Barium sulfide (BaS) is a wide-gap material whose bandgap is approximately 3.8 eV. Mn0.5Cd0.5S (E_g = 2.24 eV) is a semiconductor.